Experimental results

- LiNbO3 (protonic, congruent, Mn-doped, for H): activation energy of ionic conduction (lab-measured) 1.1 eV
- Li5AlO4 (amorphous, glass, for Li, 298 to 573 K): activation energy of ionic conduction (lab-measured) 0.5 eV
- Mg(OH)2 (protonic, anomalous region II just before dehydration, H2-saturated Pd electrodes, for H): activation energy of ionic conduction (lab-measured) 2.1 eV
- Ca10(PO4)6(OH)2 (ceramic, hydroxyapatite, at 100 kHz, sintered at 1200 C, for H, 723 to 873 K): activation energy of ionic conduction (lab-measured) 0.39 eV